Laboratory data

When GaAs ((110) face, n-type, metal deposited as atoms at 60 K, Fermi level below CBM, with Al, 60 K) is measured, the Schottky barrier for electrons is 0.7 eV.
When Si (n-type, approximate, with Pt, 300 K) is measured, the Schottky barrier for electrons is 0.9 eV.
When SiC (P63mc, (0001) face, 6H, n-type, approximate value, Cu film grown in UHV, stable on annealing to 900 K, with Cu, 298 K) is measured, the Schottky barrier for electrons is 0.6 eV.
Researchers measured SiC (P63mc, 4H, n-type, with Cu, 300 K) and found that its Schottky barrier for electrons is 1.6 eV.
Researchers measured ZnSe (n-type; average where reported values spread, with Sb, 300 K) and found that its Schottky barrier for electrons is 1.3 eV.
Researchers measured GaAs (n-type, electrodeposited Pt, unannealed, 5 um diode, with Pt, 298 K) and found that its Schottky barrier for electrons is 0.89 eV.
Researchers measured Si (reacted at 356 C, Ni2Si over NiSi, with NiSi) and found that its Schottky barrier for electrons is 0.7 eV.